{"formula": "NaAl(SO4)2(H2O)6 (P21/c, tamarugite)", "source": "measured", "density [g/cm³]": 2.06}
{"formula": "Mg2BN2Cl (powder, orthorhombic, X-ray density)", "source": "measured", "density [g/cm³]": 2.385}
{"formula": "Nd2S3 (orthorhombic)", "source": "measured", "density [g/cm³]": 5.52}
{"formula": "Mn (cubic complex, 298 K)", "source": "measured", "density [g/cm³]": 7.47}
{"formula": "Ag (specific gravity)", "source": "measured", "density [g/cm³]": 10.3}
{"formula": "Sb (R-3m, A7)", "source": "measured", "density [g/cm³]": 6.62}
{"formula": "(NH4)2PtBr6 (298 K)", "source": "measured", "density [g/cm³]": 4.26}
{"formula": "K2(UO2)2(PO4)2(H2O)6 (P4/nmm, meta-ankoleite, calculated from X-ray cell)", "source": "measured", "density [g/cm³]": 3.54}
{"formula": "NbN (Fm-3m, δ, cubic, B1 (rock-salt), calculated from X-ray lattice constants)", "source": "measured", "density [g/cm³]": 8.47}
{"formula": "MnO(OH) (manganite, specific gravity)", "source": "measured", "density [g/cm³]": 4.3}
{"formula": "Mn (Im-3m, δ, bcc, 1407 K)", "source": "measured", "density [g/cm³]": 6.239}
{"formula": "Bi (specific gravity, mean of three prisms)", "source": "measured", "density [g/cm³]": 9.862}
{"formula": "Na9La(Ge2Se6)2 (monoclinic, calculated from X-ray cell)", "source": "measured", "density [g/cm³]": 3.934}
{"formula": "Pb6Ag3Sb11S24 (ramdohrite)", "source": "measured", "density [g/cm³]": 5.43}
{"formula": "La2O3 (hexagonal)", "source": "measured", "density [g/cm³]": 6.48}
{"formula": "Cu (polycrystal, tough pitch copper)", "source": "measured", "density [g/cm³]": 8.9}
{"formula": "MgCr2O4 (magnesiochromite)", "source": "measured", "density [g/cm³]": 4.415}
{"formula": "KAg(CN)2 (298 K)", "source": "measured", "density [g/cm³]": 2.36}
{"formula": "SrSO4 (celestite)", "source": "measured", "density [g/cm³]": 3.971}
{"formula": "U (approximate average value, 277 K)", "source": "measured", "density [g/cm³]": 19}
{"formula": "Cu2SiS3 (high-temperature phase)", "source": "measured", "density [g/cm³]": 3.81}
{"formula": "MgO (Fm-3m, rock salt, 298 K)", "source": "measured", "density [g/cm³]": 3.576}
{"formula": "AsS (realgar, specific gravity)", "source": "measured", "density [g/cm³]": 3.5}
{"formula": "Na2B4O7 (amorphous)", "source": "measured", "density [g/cm³]": 2.367}
{"formula": "Cu6Hg0.92GeS5.92 (cubic, calculated from lattice parameters)", "source": "measured", "density [g/cm³]": 5.494}
{"formula": "Na2HAsO4(H2O)12 (monoclinic)", "source": "measured", "density [g/cm³]": 1.67}
{"formula": "K2MgSi5O12 (β)", "source": "measured", "density [g/cm³]": 2.395}
{"formula": "CoAl2O4 (given as specific gravity)", "source": "measured", "density [g/cm³]": 4.37}
{"formula": "Y2S3 (δ)", "source": "measured", "density [g/cm³]": 3.87}
{"formula": "FeS2 (Pa-3, pyrite)", "source": "measured", "density [g/cm³]": 5.011}
{"formula": "Sb2S3 (Pnma, stibnite)", "source": "measured", "density [g/cm³]": 4.5}
{"formula": "CuB24 (theoretical density)", "source": "measured", "density [g/cm³]": 2.82}